Experimental results

- Cu2(UO2)3(OH)10(H2O)5 (at 589 nm, roubaultite, middle principal value): refractive index (measured) 1.8
- HIO3 (at 1064 nm, middle principal value, 293 K): refractive index (measured) 1.928
- Na2SO4 (thenardite, anisotropic crystal): refractive index (measured) 1.477
- BaF2 (at 11000 nm, 300 K): refractive index (measured) 1.3865
- PCl5 (at 589 nm, tetragonal, greatest principal value): refractive index (measured) 1.708
- SrCO3 (at 589 nm, orthorhombic, least principal value): refractive index (measured) 1.52
- CaTiSiO5 (at 589 nm, titanite, natural gem, Madagascar, least principal value): refractive index (measured) 1.91
- CaSiO3 (at 589 nm, wollastonite, triclinic, middle principal value): refractive index (measured) 1.632
- UO3(H2O)2 (Pbca, at 589 nm, schoepite, middle principal value): refractive index (measured) 1.72
- SiO (film, visible, wavelength not stated; O/Si approximately 1.0): refractive index (measured) 2
- Ca2P2O7 (biaxial): refractive index (measured) 1.6
- H2MnAl(PO4)2(OH)(H2O)6 (at 589 nm, sinkankasite, least principal value): refractive index (measured) 1.511
- Si (at 6000 nm, 300 K): refractive index (measured) 3.42
- Be3Al2Si6O18 (at 589 nm, beryl, in the basal plane): refractive index (measured) 1.582
- NaAlSi2O6 (C2/c, at 589 nm, jadeite, natural crystal, least principal value): refractive index (measured) 1.654
- TiO2 (I41/amd, powder, anatase, typical pigment, average index): refractive index (measured) 2.55
- CaCO3 (powder, pigment, mean index): refractive index (measured) 1.57
- Y4GeO8 (at 589 nm, least principal value): refractive index (measured) 1.855
- As2Se3 (amorphous, at 6000 nm): refractive index (measured) 2.7773
- MgSO3(H2O)3 (at 589 nm, orthorhombic, greatest principal value): refractive index (measured) 1.595
- Au (at 403.8 nm, 298 K): refractive index (measured) 1.609
- Si (at 11000 nm): refractive index (measured) 3.42
- Fe3Al2(SiO4)3 (Ia-3d, at 589 nm, garnet (almandine), pure synthetic): refractive index (measured) 1.83
- InAs (F-43m, zincblende): refractive index (measured) 3.44
- NH4ZnF3 (at 589 nm, in the basal plane): refractive index (measured) 1.47
- NaLaSiO4 (at 589 nm, hexagonal, in the basal plane): refractive index (measured) 1.867
- BaAl2Si6O16(H2O)5 (P21/m, at 589 nm, Ba analog of brewsterite, natural, Italy, slightly impure, middle principal value): refractive index (measured) 1.516
- Nd(NO3)3(H2O)6 (at 589 nm, least principal value): refractive index (measured) 1.475
- Be4Si2O7(OH)2 (Cmc21, at 589 nm, bertrandite, least principal value): refractive index (measured) 1.591
- CaTiOSiO4 (at 589 nm, titanite, least principal value): refractive index (measured) 1.95
- BaF2 (at 589 nm, 8-coordinate polymorph): refractive index (measured) 1.475
- Se (at 633 nm, in the basal plane): refractive index (measured) 3.36